compound & method & formation enthalpy [kcal/mol] \\
\hline
LaH2 & experiment & -49.7 \\
Cr2O3 & experiment & -273 \\